Measurements on Al2O3 (ceramic, 99% alumina) yield a heat capacity of 78 J/(mol K).
Measurements on GaP (F-43m) yield a heat capacity of 43.8 J/(mol K).